## Be (I-70-A optical grade)
Lab-measured results
Poisson's ratio: 0.08